{"formula": "GeNb3S6 (2H-NbS2 superstructure, hexagonal, calculated from lattice parameters)", "source": "lab-measured", "density [g/cm³]": 4.6}
{"formula": "MnAl2O4 (Fd-3m, spinel, X-ray density from cell)", "source": "lab-measured", "density [g/cm³]": 4.1}